According to lab measurements, Cd0.9Mn0.1Te (shallow acceptor, for Cu) has a defect level above the valence band of 0.17 eV.

According to lab measurements, C (Fd-3m, diamond, acceptor, synthetic diamond, acceptor density 2e16 cm-3, for B, 300 to 1000 K) has a defect level above the valence band of 0.37 eV.

In the laboratory, Si (acceptor, X centre (acceptor-carbon complex), for In-C complex) shows a defect level above the valence band of 0.113 eV.

According to lab measurements, GaP (F-43m, acceptor, for C) has a defect level above the valence band of 0.054 eV.

According to lab measurements, Si (acceptor, deep level, for Pd) has a defect level above the valence band of 0.34 eV.

According to lab measurements, GaAs (double donor, +/++ transition, for As antisite on Ga site, 6 K) has a defect level above the valence band of 0.52 eV.

In the laboratory, GaP (single acceptor (0/-), for Mn) shows a defect level above the valence band of 0.4 eV.

In the laboratory, GaAs (F-43m, zincblende, acceptor, for Ge) shows a defect level above the valence band of 0.038 eV.

In the laboratory, Si (single donor level (0/+), p-type, for vacancy) shows a defect level above the valence band of 0.05 eV.

According to lab measurements, Si (neutron-irradiated p-type, hole trap, tentative assignment, for divacancy) has a defect level above the valence band of 0.18 eV.

According to lab measurements, GaAs (acceptor, for Cu) has a defect level above the valence band of 0.23 eV.

In the laboratory, Si (donor, 0/+, substitutional, for Pt) shows a defect level above the valence band of 0.31 eV.

According to lab measurements, Ge (acceptor, dilute limit, for Cu) has a defect level above the valence band of 0.04 eV.

In the laboratory, GaAs (double donor, +/++ transition, for As antisite (EL2)) shows a defect level above the valence band of 0.54 eV.

According to lab measurements, Ge (attributed to donor impurity + two vacancies complex, irradiated, for As-divacancy complex) has a defect level above the valence band of 0.1 eV.

According to lab measurements, Si (donor, metastable configuration, for Fe-Ga pair) has a defect level above the valence band of 0.14 eV.